Researchers measured Cs0.7V0.1Al0.8Si2.1O6 (pollucite, 303 to 373 K) and found that its linear thermal expansion coefficient is -0.4 10⁻⁶/K.
Researchers measured P (white, 273 to 373 K) and found that its linear thermal expansion coefficient is 124 10⁻⁶/K.
When SiO2 (quartz, mean across the alpha-beta transition, along c, 273 to 1003 K) is measured, the linear thermal expansion coefficient is 13.5 10⁻⁶/K.
Researchers measured La2S3 (300 to 1350 K) and found that its linear thermal expansion coefficient is 9.9 10⁻⁶/K.
When In (tetragonal, along c, 284 K) is measured, the linear thermal expansion coefficient is -7.7 10⁻⁶/K.
Researchers measured SiC (ceramic, sintered, density 3.15 g/cm3, 300 to 1260 K) and found that its linear thermal expansion coefficient is 4.5 10⁻⁶/K.
Researchers measured Lu2W3O12 (along b, 393 to 893 K) and found that its linear thermal expansion coefficient is -2.2 10⁻⁶/K.
When Al (polycrystal, commercial purity (1100), 223 to 293 K) is measured, the linear thermal expansion coefficient is 22 10⁻⁶/K.